{"formula": "Pd (heat of sublimation)", "source": "measured", "cohesive energy [eV per atom]": 4.08}